By experiment, one obtains for CeB6 (polycrystal) a unit cell of a = 4.14 Å. Measurements on ThO2 (Fm-3m, fluorite, 299 K) yield a unit cell of a = 5.6 Å. By experiment, one obtains for LaFeO3 (perovskite) a unit cell of a = 3.92 Å. By experiment, one obtains for Ce1.5Dy0.5PbSi2S8 (trigonal) a unit cell of a = 8.96 Å, c = 26.6 Å. By experiment, one obtains for PrRh2Ge2 (I4/mmm, CeAl2Ga2 type) a unit cell of a = 4.15 Å, c = 10.44 Å. Measurements on Fe0.6Al0.4 (powder, bcc, mechanically alloyed, nanocrystalline, approximate value, 298 K) yield a unit cell of a = 2.91 Å. Measurements on BaTiO3 (cubic, cubic phase, stable above 130 C) yield a unit cell of a = 4.01 Å. Measurements on HoIr2 (Fd-3m, C15 Cu2Mg type) yield a unit cell of a = 7.49 Å. By experiment, one obtains for Sr2P2O7 (P41, β) a unit cell of a = 6.92 Å, c = 24.79 Å. By experiment, one obtains for Tm3Cu4Sn4 (powder, orthorhombic Immm, 473 K) a unit cell of a = 4.4 Å, b = 6.91 Å, c = 14.53 Å. By experiment, one obtains for Mn0.5Cr0.5O2 (orthorhombically distorted rutile, CaCl2 type, 298 K) a unit cell of a = 4.4 Å, b = 4.44 Å, c = 2.89 Å. Measurements on Ni0.5Mg0.5Al2O4 (Fd-3m, powder, spinel, quenched from 1673 K, 294 K) yield a unit cell of a = 8.07 Å. By experiment, one obtains for Ba(PO3)2 (γ) a unit cell of a = 9.69 Å, b = 6.89 Å, c = 7.51 Å. By experiment, one obtains for SmFe11TiC (I4/mmm, ThMn12 type) a unit cell of a = 8.58 Å, c = 4.8 Å. By experiment, one obtains for Fe (Fm-3m, γ, fcc, above 912 C) a unit cell of a = 3.65 Å. By experiment, one obtains for Yb (P63/mmc, γ, hcp (Mg type), phase stable below 270 K) a unit cell of a = 3.88 Å, c = 6.39 Å. By experiment, one obtains for B2S3 (monoclinic, converted from measured pseudo-orthorhombic cell) a unit cell of a = 4.05 Å, b = 10.73 Å, c = 18.66 Å. Measurements on C (hexagonal, from graphite heated in argon at about 2500 K) yield a unit cell of a = 5.33 Å, c = 12.24 Å. By experiment, one obtains for MgTi1.6Zr0.4O5 (pseudobrookite, Cmcm setting, 793 K) a unit cell of a = 3.77 Å, b = 9.87 Å, c = 10.12 Å. Measurements on Mn (β, 1023 K) yield a unit cell of a = 6.47 Å. By experiment, one obtains for Ga (one-face-centered orthorhombic, 293 K) a unit cell of a = 4.53 Å, b = 4.52 Å, c = 7.66 Å. By experiment, one obtains for La2TiO5 (orthorhombic La2TiO5 type, Pnam setting) a unit cell of a = 10.97 Å, b = 11.37 Å, c = 3.94 Å. By experiment, one obtains for Na5Fe3F14 (P42212, γ) a unit cell of a = 7.34 Å, c = 10.4 Å. By experiment, one obtains for LiEuO2 (α, monoclinic) a unit cell of a = 5.68 Å, b = 5.99 Å, c = 5.62 Å.